Laboratory data

According to lab measurements, Cr2AlC has a linear thermal expansion coefficient of 13 10⁻⁶/K. According to lab measurements, SiO2 (amorphous, 12 K) has a linear thermal expansion coefficient of -0.33 10⁻⁶/K. According to lab measurements, Pu (beta, average, 1945 value) has a linear thermal expansion coefficient of 35 10⁻⁶/K. According to lab measurements, W (approximate mean, up to 2100 C) has a linear thermal expansion coefficient of 5.5 10⁻⁶/K. According to lab measurements, ZrO2 (ceramic, engineering ceramic) has a linear thermal expansion coefficient of 9.5 10⁻⁶/K. According to lab measurements, Er (500 K) has a linear thermal expansion coefficient of 10.1 10⁻⁶/K. According to lab measurements, Al2O3 (R-3c, ceramic, corundum, sintered corundum, 293 to 373 K) has a linear thermal expansion coefficient of 4.6 10⁻⁶/K. In the laboratory, Nd2Zr2O7 shows a linear thermal expansion coefficient of 9.6 10⁻⁶/K. According to lab measurements, KI (cubic, 700 K) has a linear thermal expansion coefficient of 59 10⁻⁶/K. In the laboratory, Al2O3 (thermally grown oxide, 1273 K) shows a linear thermal expansion coefficient of 8 10⁻⁶/K. In the laboratory, Sb (rhombohedral, along c, 293 to 303 K) shows a linear thermal expansion coefficient of 15.56 10⁻⁶/K. According to lab measurements, Ni (900 K) has a linear thermal expansion coefficient of 17.1 10⁻⁶/K. According to lab measurements, Mg has a linear thermal expansion coefficient of 26.1 10⁻⁶/K. In the laboratory, LaAlO3 (ceramic, average over unstated temperature range) shows a linear thermal expansion coefficient of 11.4 10⁻⁶/K. In the laboratory, Zn (polycrystal, commercial, 0.08% Pb, hot-rolled, longitudinal, along rolling direction, 273 to 373 K) shows a linear thermal expansion coefficient of 32.4 10⁻⁶/K. According to lab measurements, Cs (bcc, 294 K) has a linear thermal expansion coefficient of 97.2 10⁻⁶/K. According to lab measurements, SnO2 (approximate) has a linear thermal expansion coefficient of 6 10⁻⁶/K. According to lab measurements, C (Fd-3m, diamond, 1273 K) has a linear thermal expansion coefficient of 5.3 10⁻⁶/K. In the laboratory, TiC0.79 (298 to 1273 K) shows a linear thermal expansion coefficient of 8.34 10⁻⁶/K. According to lab measurements, La3Ga5.5Nb0.5O14 (langasite type, in the basal plane) has a linear thermal expansion coefficient of 6.67 10⁻⁶/K. In the laboratory, Ag shows a linear thermal expansion coefficient of 18 10⁻⁶/K. According to lab measurements, HfMo2O8 (P-31c, powder, trigonal (α), along a, 298 to 973 K) has a linear thermal expansion coefficient of -6.42 10⁻⁶/K. In the laboratory, LiBr (273 K) shows a linear thermal expansion coefficient of 49 10⁻⁶/K. According to lab measurements, SiO2 (amorphous, quartz fibre) has a linear thermal expansion coefficient of 0.54 10⁻⁶/K. According to lab measurements, Ir (298 K) has a linear thermal expansion coefficient of 6.48 10⁻⁶/K. In the laboratory, SrF2 shows a linear thermal expansion coefficient of 17.6 10⁻⁶/K. According to lab measurements, BeO (ceramic, hot pressed, 273 to 1273 K) has a linear thermal expansion coefficient of 8.5 10⁻⁶/K. In the laboratory, Cu (oxygen-free, hardened) shows a linear thermal expansion coefficient of 17.6 10⁻⁶/K. In the laboratory, ZrScMo2VO12 (Pbcn, ceramic, orthorhombic, 293 to 823 K) shows a linear thermal expansion coefficient of -2.2 10⁻⁶/K. In the laboratory, (Y2O3)0.08(ZrO2)0.92 (ceramic, 298 to 1273 K) shows a linear thermal expansion coefficient of 10.9 10⁻⁶/K. In the laboratory, Ti (commercially pure) shows a linear thermal expansion coefficient of 9 10⁻⁶/K. In the laboratory, Mg (500 K) shows a linear thermal expansion coefficient of 29.2 10⁻⁶/K.